{"formula": "Cu0.581Ni0.419 (polycrystal, constantan, drawn, 291 K)", "source": "experimental", "Young's modulus [GPa]": 162.7}
{"formula": "SiC (ceramic, hot-pressed, purity above 99%)", "source": "experimental", "Young's modulus [GPa]": 420}
{"formula": "Al2O3 (R-3c, corundum)", "source": "experimental", "Young's modulus [GPa]": 402}
{"formula": "W2B5 (298 K)", "source": "experimental", "Young's modulus [GPa]": 775}